{"formula": "LaFeO3 (approximate)", "source": "experimental", "melting point [°C]": 1870}
{"formula": "ZrO2 (cubic, cubic zirconia, grown with Y2O3 stabiliser)", "source": "experimental", "melting point [°C]": 2750}
{"formula": "SbCl5 (P63/mmc)", "source": "experimental", "melting point [°C]": 4}
{"formula": "TaRh2 (incongruent)", "source": "experimental", "melting point [°C]": 1890}
{"formula": "NH4NiCl3(H2O)6", "source": "experimental", "melting point [°C]": 150}
{"formula": "CoAl (approximate)", "source": "experimental", "melting point [°C]": 1630}
{"formula": "NaNO3", "source": "experimental", "melting point [°C]": 306.5}
{"formula": "CoGa2O4 (Fd-3m, spinel)", "source": "experimental", "melting point [°C]": 1810}
{"formula": "PtF5(ClF3) (approximate)", "source": "experimental", "melting point [°C]": 170}
{"formula": "UAl4 (orthorhombic, incongruent, peritectic)", "source": "experimental", "melting point [°C]": 730}
{"formula": "GaLu (congruent)", "source": "experimental", "melting point [°C]": 1350}
{"formula": "NbO", "source": "experimental", "melting point [°C]": 1940}
{"formula": "Ce2Sn3", "source": "experimental", "melting point [°C]": 1165}
{"formula": "Cu (polycrystal, electrolytic tough pitch copper, about 99.95% Cu)", "source": "experimental", "melting point [°C]": 1083}
{"formula": "Al2Au (congruent)", "source": "experimental", "melting point [°C]": 1061}
{"formula": "Si (rounded value)", "source": "experimental", "melting point [°C]": 1400}
{"formula": "Sb (metallic allotrope)", "source": "experimental", "melting point [°C]": 631}
{"formula": "Ru (hexagonal)", "source": "experimental", "melting point [°C]": 2333}
{"formula": "Hf", "source": "experimental", "melting point [°C]": 2220}
{"formula": "Pb(Zn0.3033Nb0.6067Ti0.09)O3 (perovskite, approximate)", "source": "experimental", "melting point [°C]": 1250}
{"formula": "Bi2O3 (δ)", "source": "experimental", "melting point [°C]": 804}
{"formula": "Ag2S", "source": "experimental", "melting point [°C]": 837}
{"formula": "NbC", "source": "experimental", "melting point [°C]": 3560}
{"formula": "TlCr(SO4)2(H2O)12", "source": "experimental", "melting point [°C]": 92}